- TiO2 (at 589 nm, rutile, in the basal plane): refractive index (experimental) 2.62
- KCN (at 589 nm, cubic, 298 K): refractive index (experimental) 1.41
- Na0.4Ca0.6Al1.6Si2.4O8 (at 589 nm, plagioclase (labradorite), middle principal value): refractive index (experimental) 1.563
- Be3Al2Si6O18 (P6/mcc, at 589 nm, beryl, Linde hydrothermal synthetic emerald, Cr-doped, along c): refractive index (experimental) 1.571
- CaF2 (at 656 nm, 297 K): refractive index (experimental) 1.4324
- SrAlF4(OH)(H2O) (C2/c, at 589 nm, acuminite, middle principal value): refractive index (experimental) 1.453
- GaN (F-43m, at 1550 nm, zincblende): refractive index (experimental) 2.25
- BaAl2Si2O8(H2O) (P21, at 589 nm, cymrite, middle principal value): refractive index (experimental) 1.619
- BaF2 (listed for slow 310 nm emission): refractive index (experimental) 1.5
- KAlSi3O8 (P-1, at 589 nm, microcline, middle principal value): refractive index (experimental) 1.5223
- Ca3Ga2Ge4O14 (at 589 nm, middle principal value): refractive index (experimental) 1.7996
- Ta2O5 (film): refractive index (experimental) 2.15